Table 4. Band gap of some solids
Material	E_g (eV)
ZnIn2S4 (hexagonal)	2.29
ZnS0.5Te0.5	2.36
CaIn2S4	1.98
CoNb3S6	0